Measured properties

Fe (Im-3m, bcc, 293 K) by measurement -> resistivity 9.7 μΩ cm
La (273 K) by measurement -> resistivity 58 μΩ cm
Na (150 K) by measurement -> resistivity 2.2 μΩ cm
TaN (hexagonal, 293 K) by measurement -> resistivity 135 μΩ cm